Task: give the experimental result for MnPS3 (2p1/2, C 1s at 285.0 eV, for S).
Answer: core-level binding energy 163.4 eV

Task: give the experimental result for KI (4s, for I).
Answer: core-level binding energy 187.2 eV